Reported measurements

formula	resistivity (lab-measured) [μΩ cm]
Al (293 K)	2.72
YB4 (ceramic, sintered, corrected for 22-30% porosity, 298 K)	34.85
Fe0.879Si0.121 (polycrystal, rapidly quenched, 6.5 wt% Si)	82
VO2 (metallic phase above 340 K, 370 K)	500
Ag (ideally pure element, intrinsic part, 295 K)	1.61
Cu (polycrystal, commercial conductor wire and busbar, 293 K)	1.72
Ni0.779Fe0.149Cu0.047Mo0.025 (4Mo-5Cu-77Ni-Fe wt%)	58
Mg (293 K)	4.7
Cu0.796Pd0.204 (polycrystal, 350 K)	17.41
Ag (fcc, bulk)	1.6
Al (99.5% pure, 300 K)	2.9
Ir0.2Mn0.8 (film, antiferromagnetic thin film, about 70 A thick, 298 K)	325
Cs (conductivity, solid, 198 K)	11.7
Ni	6.4
C6HNO3 (conductivity, in the basal plane, 298 K)	4
Ni (polycrystal, 10 um grain size)	7.5
Ag (273 K)	1.51
Fe0.923Si0.077 (nominal 4 wt% Si)	50
Pt (thermocouple wire, rounded value)	10
Au (high purity, 298 K)	2.2
Ni (195 K)	3.9
NbC (cubic)	19
MoB (tetragonal)	45
Ag (conductivity, rounded to integer)	1.61
Ag (technically pure, 293 K)	1.6
Ga (along principal axis I of the resistivity tensor, along principal axis I, 273 K)	50.5
Rb (300 K)	13.3
Mo (273.2 K)	4.85
Na (residual resistivity subtracted, 200 K)	2.9
Pt (printed as electrical conductivity)	10.6
Y3C1.11	160
W (2000 K)	59.1